{"formula": "Gd2(MoO4)3 (orthorhombic, point group mm2)", "source": "experimental", "elastic constant C66 [GPa]": 33.1}
{"formula": "LiTaO3 (constant electric field, 298 K)", "source": "experimental", "elastic constant C66 [GPa]": 98}
{"formula": "YNi2B2C (300 K)", "source": "experimental", "elastic constant C66 [GPa]": 143}
{"formula": "NH4H2PO4 (tetragonal)", "source": "experimental", "elastic constant C66 [GPa]": 6.6}
{"formula": "SiO2 (P42/mnm, stishovite (rutile structure), 298 K)", "source": "experimental", "elastic constant C66 [GPa]": 302}
{"formula": "CaB2Si2O8 (danburite, 298 K)", "source": "experimental", "elastic constant C66 [GPa]": 74.9}
{"formula": "SrSO4 (celestite, 298 K)", "source": "experimental", "elastic constant C66 [GPa]": 26.6}
{"formula": "Zr (P63/mmc, hcp, 673 K)", "source": "experimental", "elastic constant C66 [GPa]": 22.9}
{"formula": "CdS (P63mc, wurtzite, isothermal)", "source": "experimental", "elastic constant C66 [GPa]": 16}
{"formula": "Cd (300 K)", "source": "experimental", "elastic constant C66 [GPa]": 37.74}
{"formula": "La3Ga5SiO14 (langasite)", "source": "experimental", "elastic constant C66 [GPa]": 42}
{"formula": "FeSiO3 (ferrosilite (orthorhombic pyroxene), 298 K)", "source": "experimental", "elastic constant C66 [GPa]": 49}
{"formula": "CeIrIn5 (tetragonal, 295 K)", "source": "experimental", "elastic constant C66 [GPa]": 42}
{"formula": "ZnO (P63mc, wurtzite)", "source": "experimental", "elastic constant C66 [GPa]": 44.6}
{"formula": "Be3Al2(SiO3)6 (beryl)", "source": "experimental", "elastic constant C66 [GPa]": 97.25}
{"formula": "BaTiO3 (tetragonal, 296 K)", "source": "experimental", "elastic constant C66 [GPa]": 134}